The gap in LiZnP amounts to around 2.04 eV. What is the gap of PdP₂? It is 0.65 eV. Cs₅P₅Se₁₂ has a wider gap (2.17 eV) than ScP (1.1 eV).